Experiments find that MnO (manganosite, red light) has a refractive index of 2.16.